Reported measurements

CdTe (electroabsorption, 80 K) by measurement -> band gap 1.6 eV
LiInS2 by measurement -> band gap 3.54 eV
CdS (P63mc, wurtzite, 298 K) by measurement -> band gap 2.42 eV
Ga0.51In0.49P by measurement -> band gap 1.81 eV
Ga2Se3 (β, indirect, electroabsorption, 77 K) by measurement -> band gap 2.04 eV
GeSb3.91Bi0.03Te6.91 by measurement -> band gap 0.22 eV
Sc2O3 by measurement -> band gap 5.7 eV
U3Ni3Sb4 (I-43d, polycrystal, Y3Au3Sb4 type, thermal gap from exp(Eg/2kT) fit above about 230 K, resistivity and Hall effect) by measurement -> band gap 0.27 eV